Experimental results

PbCl2 (orthorhombic, isotropic Hill average from single-crystal elastic constants, 298 K) was studied experimentally, and its transverse speed of sound equals 1.323 km/s.
As measured, LiNbO3 (along X) is found to have a transverse speed of sound of 4.8 km/s.
Mg2SiO4 (Pnma, forsterite, Voigt-Reuss-Hill average, 298 K) was studied experimentally, and its transverse speed of sound equals 5.02 km/s.
As measured, Na0.47Ca0.53Al1.53Si2.47O8 (plagioclase, displacement along [001], along [010]) is found to have a transverse speed of sound of 2.78 km/s.